Mg0.99Si0.99Al0.02O3 (perovskite, 1% Al2O3, Birch-Murnaghan fit with K'=4, 298 K) by measurement -> bulk modulus 242 GPa
TlClO4 by measurement -> bulk modulus 18 GPa
NaCl (from single-crystal elastic constants, 298 K) by measurement -> bulk modulus 24.2 GPa
SmH3 (fcc, high-pressure phase, extrapolated to zero pressure, pressure derivative fixed at 4) by measurement -> bulk modulus 80 GPa
LiF by measurement -> bulk modulus 68 GPa
Nb2AlC (MAX 211) by measurement -> bulk modulus 208 GPa
TeO2 (tetragonal, isothermal, Hill average from single-crystal constants, 298 K) by measurement -> bulk modulus 46.75 GPa
B4C by measurement -> bulk modulus 247 GPa
Ta (Im-3m, polycrystal, bcc) by measurement -> bulk modulus 193 GPa
Li (195 K) by measurement -> bulk modulus 12 GPa
Mg2SiO4 (Pnma, forsterite, adiabatic, Voigt-Reuss-Hill average, 298 K) by measurement -> bulk modulus 128.2 GPa
Re (isothermal, 298 K) by measurement -> bulk modulus 358.7 GPa